Laboratory data

[measured] CuSeO4: magnetic order = antiferromagnetic